Experiment gives Cu2O (from hydrogen-like donor analysis, 4.2 K) an electron mass of 0.99 m_e.
Experiment gives In2Te3 (α, 334 K) an electron mass of 0.7 m_e.
Experiments find that RbI (polaron mass, at 5 K or lower, 5 K) has an electron mass of 0.72 m_e.
Experiments find that GaP (n-type, apparent mass at 337 um wavelength, depends on photon energy, longitudinal, 80 to 100 K) has an electron mass of 6.9 m_e.